Experimental results

Experiments find that C (graphite, pyrolytic graphite, along c, 700 K) has a thermal conductivity of 3.8 W/(m K).
Experiments find that Al2O3 (ceramic, nominal 99.5% Al2O3, specific gravity 3.89, 673 K) has a thermal conductivity of 12.1 W/(m K).
Experiment gives In2Se3 (β, 35 nm thick layer, in the basal plane) a thermal conductivity of 60 W/(m K).
Experiments find that BeO (at theoretical density, 1673 K) has a thermal conductivity of 16.36 W/(m K).